Experiments find that CsAlSi2O6 (Ia-3d, pollucite) has a unit cell of a = 13.682 Å.
Experiments find that Sr3Ca0.9Eu0.1Nb2O9 (P63/mmc, powder, hexagonal perovskite) has a unit cell of a = 5.794 Å, c = 14.2 Å.
Experiment gives Na4(AlSiO4)3Cl (sodalite) a unit cell of a = 8.89 Å.
Experiments find that CaWO4 (I41/a, scheelite, 298 K) has a unit cell of a = 5.242 Å, c = 11.372 Å.
Experiment gives SiO2 (P42/mnm, stishovite, quenched from high pressure) a unit cell of a = 4.173 Å, c = 2.672 Å.
Experiments find that NdOBr (P4/nmm, PbFCl type) has a unit cell of a = 4.017 Å.
Experiments find that Li4SrN2 (I41/amd) has a unit cell of a = 3.822 Å, c = 27.042 Å.
Experiments find that CoTe (P63/mmc, NiAs type) has a unit cell of a = 3.886 Å, c = 5.36 Å.
Experiment gives Ni52Mn24.4Ga23.6 (cubic austenite, above martensitic transition) a unit cell of a = 5.76 Å.
Experiment gives La7O6(BO3)(PO4)2 (monoclinic) a unit cell of c = 12.653 Å.
Experiments find that CsO2 has a unit cell of a = 6.29 Å, c = 7.28 Å.
Experiments find that Pr5Rh4Sn10 (P4/mbm, Sc5Co4Si10 type) has a unit cell of a = 14.035 Å, c = 4.612 Å.